Researchers measured RbZrF5 and found that its melting point is 407 °C.

When SrO is measured, the melting point is 2531 °C.

When Cd (freezing point, IPTS-68 scale) is measured, the melting point is 321.11 °C.

Researchers measured As2S3 and found that its melting point is 325 °C.

When ZrAl2 is measured, the melting point is 1640 °C.

When ReO3Br is measured, the melting point is 39.5 °C.

When GeS (incongruent, peritectic) is measured, the melting point is 650 °C.

When N2O3 (solid, listed as freezing point) is measured, the melting point is -100.6 °C.

When Ga(NO3)3(H2O)8 (approximate) is measured, the melting point is 65 °C.

Researchers measured CeSi and found that its melting point is 1525 °C.

When ThS2 (approximate) is measured, the melting point is 1904 °C.

When CdO is measured, the melting point is 1430 °C.

When Al2O3 (sapphire) is measured, the melting point is 2072 °C.

When MoF6 (at 406 torr) is measured, the melting point is 17.5 °C.

Researchers measured Na5Cr3F14 (incongruent) and found that its melting point is 872 °C.

Researchers measured Mo2S3 (P21/m, monoclinic) and found that its melting point is 1807 °C.

When Na2B6O10 is measured, the melting point is 720 °C.

Researchers measured PbZr0.52Ti0.48O3 (incongruent) and found that its melting point is 1380 °C.

Researchers measured V3Si and found that its melting point is 1925 °C.

Researchers measured Ta and found that its melting point is 3027 °C.

When Eu2GeS4 (incongruent) is measured, the melting point is 1160 °C.

When TiO2 is measured, the melting point is 1867 °C.

Researchers measured MgSO4(H2O)7 and found that its melting point is 48.4 °C.

Researchers measured TiN and found that its melting point is 2905 °C.

When Ba6Yb2Al4O15 is measured, the melting point is 1725 °C.

When FeAl2O4 (Fd-3m, hercynite (spinel)) is measured, the melting point is 1750 °C.

When K3NdCl6 (β) is measured, the melting point is 682 °C.

When Na6Si2O7 is measured, the melting point is 1122 °C.

Researchers measured Al2O3 (99.9% purity) and found that its melting point is 2050 °C.

When Lu (hcp) is measured, the melting point is 1663 °C.

When Pt0.947W0.053 (solidus) is measured, the melting point is 1830 °C.

Researchers measured PbBr2 and found that its melting point is 375 °C.